Measured properties

| formula | density [g/cm³], measured |
|---|---|
| HfB (specific gravity) | 12.8 |
| KMgCl3(H2O)6 (Pnna, carnallite, specific gravity) | 1.6 |
| Ca0.6Sm0.4TiO3 (Pnma, ceramic, orthorhombic perovskite, X-ray density, 298 K) | 5.274 |
| ThS2 (orthorhombic, theoretical density) | 7.36 |